[measured] SiO2 (at 1064 nm, α-quartz, d14): second-harmonic coefficient = 0.0029 pm/V
[measured] SiO2 (at 632.8 nm, α-quartz, d111 (d11)): second-harmonic coefficient = 0.31 pm/V